Values from experiment

| compound | bond length [Å], measured |
|---|---|
| GaP (F-43m, zincblende, from lattice constant, for Ga-P, 298 K) | 2.36 |
| Cs2Pt(CN)4F0.19 (body-centered orthorhombic, for Pt-Pt) | 2.88 |
| Bi2O3 (α, shortest bond, Bi1 site, for Bi-O) | 2.08 |
| BaF2 (Fm-3m, fluorite, for Ba-F) | 2.69 |
| ZnF2(Pb5(CrO4)3SiO4)2 (P-1, hemihedrite, Si-O(16), for Si-O) | 1.62 |
| GeF2 (shortest of three unequal Ge-F distances, for Ge-F) | 1.79 |
| SiO2 (P42/mnm, stishovite, average, for Si-O) | 1.78 |
| Pt (Fm-3m, A1 (cubic closest-packed), for Pt-Pt) | 2.769 |
| Mg2SiO4 (mean over SiO4 tetrahedra, for Si-O) | 1.634 |
| SbCl5(POCl3) (molecular adduct crystal, for Sb-O) | 2.17 |
| Cd (cph, for Cd-Cd) | 2.98 |
| HgTeO3 (P-1, triclinic, mean within TeO3 pyramids, for Te-O) | 1.89 |
| Li15Cr2N9 (P4/ncc, fluorite-derived, mean over 4 neighbours, for Cr-N) | 1.77 |
| GdBa2Cu3O7 (Pmmm, orthorhombic, Ba-O(1) bond, for Ba-O) | 2.77 |
| Rb2SnCl6 (cubic, for Sn-Cl) | 2.42 |
| In6S7 (In6S7 type, average, six-coordinate In, for In-S) | 2.89 |